Values from experiment

composition	melting point (measured) [°C]
Cr (bcc)	1888
TmBr3 (R-3, FeCl3 type)	954
CaAl2Si2O8 (hexagonal)	1300
NaCl	806
LiGaO2	1600
Ca2Fe2O5 (congruent, in air)	1435
KI (Fm-3m, NaCl structure)	681
PbF2 (approximate)	855
VO	1790
Cu4Sn2Cr6Se15 (cubic, incongruent)	1000
Ni5Sb2	1162
YC2	2299
CoI2	515
NiSb (breithauptite)	1158
Na2WO4	692
CdI2 (CdI2 type)	388
Sn (tetragonal (white tin))	232
Ca3Al2O6 (decomposes)	1535
Al	658
Pr	936
GaI3NH3	140
AgBr	429
BaGa2SiS6 (trigonal, congruent)	968
K2O	770